When Ru0.45V0.55 is measured, the superconducting temperature is 4 K.
Researchers measured PdSb and found that its superconducting temperature is 1.5 K.
When HoMo6S8 (upper critical temperature, re-entrant superconductor) is measured, the superconducting temperature is 1.2 K.
Researchers measured Nb3Sn (arc melted) and found that its superconducting temperature is 18.1 K.
When LaGe2 (distorted ThSi2 type) is measured, the superconducting temperature is 1.49 K.
Researchers measured Cd and found that its superconducting temperature is 0.52106 K.
When Nb (film, electrodeposited coating from molten salt) is measured, the superconducting temperature is 9.2 K.
Researchers measured Y2Ba4Cu7O15 (Cmmm, approximate maximum value) and found that its superconducting temperature is 90 K.
When Ag0.1In0.9Te is measured, the superconducting temperature is 1.89 K.
When EuBa2Cu3O7 (approximate) is measured, the superconducting temperature is 90 K.
Researchers measured YBa2Cu3O7 (Y-123, onset, 1 mT, interior-seeded infiltration-grown single grain with Y-211 inclusions) and found that its superconducting temperature is 91.5 K.
When PbTl2 (half of normal resistance lost) is measured, the superconducting temperature is 3.8 K.
Researchers measured Na0.7Ba6Si46 (Pm-3n, type I clathrate, post-doped with Na vapour) and found that its superconducting temperature is 3 K.
Researchers measured V3Si (Pm-3n, A15, stoichiometric, 25 at.% Si) and found that its superconducting temperature is 17.1 K.
Researchers measured SrIr2 (Laves) and found that its superconducting temperature is 5.7 K.
Researchers measured HgBa2Ca2Cu3O8 (oxygen content 8+delta) and found that its superconducting temperature is 133 K.
When Nb3Rh0.05Au0.95 (Pm-3n, Cr3Si type) is measured, the superconducting temperature is 11 K.
When HgBa2Ca2Cu3O8 (zero-resistance value) is measured, the superconducting temperature is 134 K.
Researchers measured (Nb0.57V0.43)3Au (Pm-3n, Cr3Si type) and found that its superconducting temperature is 1.6 K.
When Nb3.28Ge0.72 is measured, the superconducting temperature is 5.5 K.
When YBa2Cu3O6.89 (powder, orthorhombic Y123, ~99% orthorhombic phase) is measured, the superconducting temperature is 92 K.
When K3C60 (polycrystal, broad transition) is measured, the superconducting temperature is 19.8 K.
When Bi2Sr2CaCu2O8 (2212) is measured, the superconducting temperature is 90 K.
Researchers measured YBa2Cu3O6.6 (ceramic, inductive onset, 5 gauss field) and found that its superconducting temperature is 59.5 K.
When Ir0.28W0.72 (P42/mnm, CrFe type (tP30)) is measured, the superconducting temperature is 4.46 K.
When Ti (P63/mmc, α (hcp), mean of three selected measurements) is measured, the superconducting temperature is 0.36 K.
When La1.90Ba0.10CuO4 (approximate maximum of Tc versus x) is measured, the superconducting temperature is 30 K.
When Fe3Th7 (D10) is measured, the superconducting temperature is 1.86 K.
When H0.1Nb0.9 (body-centred cubic) is measured, the superconducting temperature is 7.38 K.
Researchers measured Nb3Ga (Pm-3n, A15, quenched from high temperature) and found that its superconducting temperature is 20.7 K.
When Li0.3Ti1.1S2 (hexagonal) is measured, the superconducting temperature is 13 K.
Researchers measured Ca5C60 (simple cubic, diamagnetic onset) and found that its superconducting temperature is 8.4 K.